Table 3. Gap of some solids
Material	Eg (eV)
thallium arsenic selenide (Tl₃AsSe₃)	1.3
indium(III) arsenide (InAs)	0.36